{"formula": "CaCl2 (orthorhombic)", "source": "experimental", "standard entropy [J/(mol K)]": 114}
{"formula": "SiSe2 (298 K)", "source": "experimental", "standard entropy [J/(mol K)]": 94.2}
{"formula": "ThC2 (α, monoclinic)", "source": "experimental", "standard entropy [J/(mol K)]": 70.3}
{"formula": "KN3", "source": "experimental", "standard entropy [J/(mol K)]": 85.98}
{"formula": "MgCl2 (rhombohedral, 298 K)", "source": "experimental", "standard entropy [J/(mol K)]": 89.6}
{"formula": "Re (298 K)", "source": "experimental", "standard entropy [J/(mol K)]": 36.48}
{"formula": "PbO (red, 298 K)", "source": "experimental", "standard entropy [J/(mol K)]": 66.53}
{"formula": "KAlSi3O8 (maximum microcline, 298.15 K)", "source": "experimental", "standard entropy [J/(mol K)]": 213.93}
{"formula": "Al2(SO4)3(H2O)6 (298 K)", "source": "experimental", "standard entropy [J/(mol K)]": 469}
{"formula": "AgCl (cubic, 298 K)", "source": "experimental", "standard entropy [J/(mol K)]": 96}
{"formula": "Na2SO4 (Cmcm, III, 298.15 K)", "source": "experimental", "standard entropy [J/(mol K)]": 154.91}
{"formula": "UO2SO4(H2O)3.5 (298.15 K)", "source": "experimental", "standard entropy [J/(mol K)]": 286.52}
{"formula": "Cs (298 K)", "source": "experimental", "standard entropy [J/(mol K)]": 83}
{"formula": "PbS (galena, 298 K)", "source": "experimental", "standard entropy [J/(mol K)]": 91.2}
{"formula": "FeSO4 (298 K)", "source": "experimental", "standard entropy [J/(mol K)]": 121}
{"formula": "SiC (298 K)", "source": "experimental", "standard entropy [J/(mol K)]": 16.53}